Measured properties

Q: What linear thermal expansion coefficient has been measured for TiB2 (290 to 673 K)?
A: 5.5 10⁻⁶/K.

Q: What linear thermal expansion coefficient has been measured for ZrSiO4 (I41/amd, zircon, along c, 313 K)?
A: 4.43 10⁻⁶/K.

Task: give the experimental result for Dy2O3 (293 K).
Answer: linear thermal expansion coefficient 7.5 10⁻⁶/K

Task: give the experimental result for Al2O3 (sapphire, in the basal plane, 293 K).
Answer: linear thermal expansion coefficient 5.06 10⁻⁶/K

Q: What linear thermal expansion coefficient has been measured for Fe2B (along [001], 293 to 1073 K)?
A: 8.9 10⁻⁶/K.

Q: What linear thermal expansion coefficient has been measured for NiSi (film, approximate average for polycrystalline thin film)?
A: 12 10⁻⁶/K.

Task: give the experimental result for MoSi2 (773 K).
Answer: linear thermal expansion coefficient 7.8 10⁻⁶/K

Q: What linear thermal expansion coefficient has been measured for VN (fcc)?
A: 8.1 10⁻⁶/K.

Q: What linear thermal expansion coefficient has been measured for Ba (Im-3m, bcc, 293 K)?
A: 18.1 10⁻⁶/K.

Task: give the experimental result for Hg (solid, in the basal plane, 100 K).
Answer: linear thermal expansion coefficient 34 10⁻⁶/K

Q: What linear thermal expansion coefficient has been measured for UO2 (Fm-3m, fluorite, 300 to 673 K)?
A: 9.18 10⁻⁶/K.

Q: What linear thermal expansion coefficient has been measured for SiO2 (low quartz, along c)?
A: 9 10⁻⁶/K.

Q: What linear thermal expansion coefficient has been measured for Y3Fe5O12 (Ia-3d, film, garnet)?
A: 10.35 10⁻⁶/K.

Task: give the experimental result for AlN (ceramic, hot-pressed, 298 to 473 K).
Answer: linear thermal expansion coefficient 3.7 10⁻⁶/K

Q: What linear thermal expansion coefficient has been measured for NaAl11O17 (beta-alumina, linear regression of lattice parameter, relative to 0 C, along a, 298 to 1273 K)?
A: 7.95 10⁻⁶/K.

Task: give the experimental result for NaI (Fm-3m, rock-salt, Tl-doped).
Answer: linear thermal expansion coefficient 47.4 10⁻⁶/K

Q: What linear thermal expansion coefficient has been measured for Si3N4 (ceramic, sintered, density 3.25 g/cm3, 293 to 1273 K)?
A: 3.2 10⁻⁶/K.

Q: What linear thermal expansion coefficient has been measured for Li (273 K)?
A: 50 10⁻⁶/K.

Task: give the experimental result for In0.64Tl0.36 (50 wt% In, well-annealed alloy, provisional values, 293 K).
Answer: linear thermal expansion coefficient 26.6 10⁻⁶/K

Q: What linear thermal expansion coefficient has been measured for GaPO4 (alpha-quartz type, along a, 298 K)?
A: 12.78 10⁻⁶/K.

Q: What linear thermal expansion coefficient has been measured for Al2O3 (ceramic, alumina)?
A: 6.9 10⁻⁶/K.

Q: What linear thermal expansion coefficient has been measured for Mg (hexagonal, along c, 298 K)?
A: 27.1 10⁻⁶/K.

Q: What linear thermal expansion coefficient has been measured for LaNb0.8Ta0.2O4 (C2/c, fergusonite, from unit cell expansion, 298 to 943 K)?
A: 15.7 10⁻⁶/K.

Task: give the experimental result for MgAl2O4 (Fd-3m, ceramic, spinel).
Answer: linear thermal expansion coefficient 7.7 10⁻⁶/K